Reported measurements

| compound | formation enthalpy [kcal/mol], measured |
|---|---|
| H2PtCl6(H2O)6 | -571.5 |
| AgBr (bromargyrite, 298 K) | -24 |